Measured properties

- ZnS (Raytheon standard grade): density (experimental) 4.08 g/cm³